Reported measurements

composition, source, Curie-Weiss temperature [K]
Yb2O3, measured, -90
"MnVO3 (MnVO3 I, triclinic distorted ilmenite)", measured, -430
Nd, measured, 4.3
"GdMnO3 (Pnma, polycrystal, orthorhombic perovskite)", measured, -34.4
"TmNiSi (Pnma, TiNiSi type)", measured, 8
FeCl3, measured, -11.5
"Co1.62Zn0.38SnO4 (Fd-3m, spinel, fit 250-1200 K)", measured, -107
Mn0.47Ga0.53 (723 to 1008 K), measured, -335
"Ge0.9975Mn0.0025Te (polycrystal, 1.1e+21 carriers per cm³, rhombohedrally distorted NaCl)", measured, 0.5
"Co2HfGa (Fm-3m, L2_1)", measured, 188
NdTiO3 (ceramic), measured, -7
NiSO4, measured, -79
Gd2Sn2O7, measured, -8.6
CeVO3, measured, -160
"PuPt2 (Fd-3m, cubic Laves phase (MgCu2 type))", measured, 6
"PrIr2Zn19Ga (Fd-3m, CeCr2Al20 type, Curie-Weiss fit above 20 K, 0.1 T)", measured, -5.6
"EuO (Fm-3m, rock-salt, approximate)", measured, 80
"BiCr0.8Ga0.2O3 (C2/c, fit 250-340 K)", measured, -239
Co0.30Ni0.70Al (Curie-Weiss fit with temperature-independent term), measured, -152
EuPb3, measured, -57
"Ca3Co2O6 (R-3c, polycrystal, rhombohedral)", measured, 31
Pb0.958Eu0.042Te (Curie-Weiss fit with diamagnetic host term), measured, -0.6
"ErCu6Al6 (I4/mmm, ThMn12 type)", measured, -3
"Ag (nuclear spins, not electronic magnetism; nanokelvin spin temperatures)", measured, -4.4e-09